V3Re7 is a metallic conductor, and has no bandgap.

Re3Si5Y2 is metallic, so its bandgap is 0 eV.

Re2Zr has no bandgap: it is a metal.

Re2Y is a metal, with no bandgap.